Reported measurements

- La (P63/mmc, α, double c.p.h., 0 K): Debye temperature (measured) 142 K
- SiO2 (cristobalite, low-temperature limit): Debye temperature (measured) 475 K
- VO1.998 (powder, from heat capacity at 150 K, semiconducting phase, calorimetric, 150 K): Debye temperature (measured) 890 K
- TiC (300 K): Debye temperature (measured) 935 K
- Tb: Debye temperature (measured) 188 K
- Tb (α′, at 0 K, elastic): Debye temperature (measured) 177 K
- Zn (low-temperature limit T to 0, from elastic data, elastic): Debye temperature (measured) 327 K
- WC1.007: Debye temperature (measured) 617 K
- CsAl(SeO4)2(H2O)12 (counted per ion, not per atom, elastic): Debye temperature (measured) 121 K
- Pb0.50Sn0.50Te (Fm-3m, 6.8e+19 carriers per cm³, NaCl type, elastic): Debye temperature (measured) 181.7 K
- MnF2 (P42/mnm, rutile type, derived from elastic constants, elastic): Debye temperature (measured) 367 K
- CdGeP2 (T to 0 K limit): Debye temperature (measured) 340 K
- Ge (crystalline, calorimetric): Debye temperature (measured) 373 K
- KI: Debye temperature (measured) 131 K
- LiF: Debye temperature (measured) 686 K
- B: Debye temperature (measured) 1050 K
- Ca (calorimetric, 0 to 4.1 K): Debye temperature (measured) 239 K
- I8Sn24P19.3 (type-I clathrate, diffraction): Debye temperature (measured) 225 K
- PrB6: Debye temperature (measured) 730 K
- Ir (zero-temperature value, extrapolated from 4 K, elastic): Debye temperature (measured) 429.62 K
- Ti0.6Nb0.4 (read from smoothed curve through measured alloy data, calorimetric): Debye temperature (measured) 224 K
- GaN: Debye temperature (measured) 820 K
- Sm0.91Y0.09S (black, calculated from measured sound velocities, elastic): Debye temperature (measured) 282 K
- Ho (elastic, 0 K): Debye temperature (measured) 188 K